## XeO3 (P212121, shortest of three distinct Xe-O bonds, for Xe-O)
Experimental results
bond length: 1.7 Å